Values from experiment

GaAs (smallest effective mass) by measurement -> hole mass 0.082 m_e
Ge (heavy holes, 300 K) by measurement -> hole mass 0.3 m_e